Reported measurements

compound	Curie-Weiss temperature (experimental) [K]
Mn0.25NbS2 (fit above 650-700 K)	-97
NiVO3 (triclinic distorted ilmenite)	-130
Eu0.966Gd0.034O	137
GdNi2 (cubic Laves)	78
KMn0.94Ni0.06F3	-137
FeO (NaCl structure)	-570
CoAl2O4 (printed as magnitude, antiferromagnetic coupling)	-109
MnCr2S3.9Se0.1 (Fd-3m, spinel)	-23